Laboratory data

In the laboratory, Sm shows a cohesive energy of 206.7 kJ/mol.
According to lab measurements, Se (enthalpy of atomization at 298 K, 298 K) has a cohesive energy of 227.07 kJ/mol.